compound & method & optical gap [eV] \\
\hline
CuInSe2 (film) & experiment & 1.02 \\
Cd0.75Hg0.25Te (film, electrodeposited, annealed at 300 C, optical absorption) & experiment & 1.03 \\
LiCuS (film, indirect transition assumed, sputtered film, optical transmission and reflection) & experiment & 2.0 \\
Cu2O (film, cuprite, direct, 140 nm thick film, average of three samples, Tauc plot) & experiment & 2.03 \\
Zn0.686Cd0.314O (film, ZnO structure, direct-gap extrapolation, transmittance) & experiment & 3.1 \\
SiO2 (amorphous, VUV transmission edge) & experiment & 8.2 \\
Si (amorphous, film, hydrogenated (a-Si:H), undoped, sputtered at 240 C, 0.2 Pa hydrogen, as-deposited, optical transmission) & experiment & 1.86 \\
CuI (optical, 300 K) & experiment & 2.8 \\
Mo0.8W0.2S2 (monolayer, A exciton emission peak, exfoliated monolayer, photoluminescence) & experiment & 1.82 \\
Bi2S3 (film, RF sputtered, deposited at 300 C) & experiment & 1.24 \\
CdTe (approximate optical threshold, optical absorption, 298 K) & experiment & 1.4 \\
In2O3 & experiment & 3.7 \\
La0.6Y1.4O3 (film, hexagonal, optical absorption) & experiment & 5.7 \\
Sb0.14GaN (film, wurtzite, nominal target composition, sputtered at 400 °C, p-type) & experiment & 2.78 \\
ZnFe2O4 (film, spinel, Tauc plot, 298 K) & experiment & 1.92 \\
InGaZnO4 (amorphous, film, approximate, In:Ga:Zn = 1:1:1) & experiment & 3.05 \\